As measured, Bi2Te3 (tellurobismuthite, polished ore mineral, visible light, rounded) is found to have a reflectance of 64 %.